Experimental results

Mg (P63/mmc, hcp, adiabatic, 300 K) | experimental | elastic constant C12 25.61 GPa
Na (299 K) | experimental | elastic constant C12 6.22 GPa